Mn (273 K) | measured | resistivity 140 μΩ cm
Pu (Fddd, gamma, face-centered orthorhombic, high-temperature phase, not at room temperature) | measured | resistivity 110 μΩ cm
Cu0.656Zn0.344 (composition converted from weight percent) | measured | resistivity 6.4 μΩ cm
ZrB2 | measured | resistivity 9 μΩ cm